Experimental results

Cr (Im-3m, bcc, 1033 K) | experimental | thermal conductivity 67 W/(m K)
MgO (Fm-3m, ceramic, periclase, 95-96% dense) | experimental | thermal conductivity 28 W/(m K)
TiO2 (rutile, along c, 422 K) | experimental | thermal conductivity 7.62 W/(m K)
In (face-centred tetragonal) | experimental | thermal conductivity 80 W/(m K)
TiO2 (ceramic, sintered, 3-7% porosity, 373 K) | experimental | thermal conductivity 6.28 W/(m K)
Ag0.9Cd0.1 (293 K) | experimental | thermal conductivity 150 W/(m K)
BaO (Fm-3m, rocksalt, 183 K) | experimental | thermal conductivity 3.8 W/(m K)
Li2TiO3 (773 K) | experimental | thermal conductivity 1.8 W/(m K)
BeO (ceramic, density 2.85 g/cm3) | experimental | thermal conductivity 265 W/(m K)
Ag (373 K) | experimental | thermal conductivity 409.38 W/(m K)
SiO2 (amorphous, film, thin thermally grown oxide) | experimental | thermal conductivity 1.3 W/(m K)
CaSO4 (anhydrite, mineral cement in sandstone, 373 K) | experimental | thermal conductivity 4.9 W/(m K)
C (graphite, pyrolytic graphite, in the basal plane, 273.2 K) | experimental | thermal conductivity 2130 W/(m K)
UN (1073 K) | experimental | thermal conductivity 20.5 W/(m K)
Sn (373 K) | experimental | thermal conductivity 59.8 W/(m K)
Al2O3 (ceramic, 99.5% alumina, 373 K) | experimental | thermal conductivity 25.5 W/(m K)
Al2O3 (ceramic, 99% Al2O3 commercial ceramic) | experimental | thermal conductivity 25.1 W/(m K)
Fe (673 K) | experimental | thermal conductivity 48.85 W/(m K)
Nb (bcc, 293 K) | experimental | thermal conductivity 54.4 W/(m K)
SiC (4e+19 carriers per cm³, p-type, Al-doped, 194 K) | experimental | thermal conductivity 150 W/(m K)
RbBr (273 K) | experimental | thermal conductivity 3.81 W/(m K)
TiO2 (polycrystal, sample density 4.157 g/cm3, 300 K) | experimental | thermal conductivity 8.4 W/(m K)
TiC (face centered cubic, 2473 K) | experimental | thermal conductivity 46.9 W/(m K)
UO2 (unirradiated, 366 K) | experimental | thermal conductivity 7.79 W/(m K)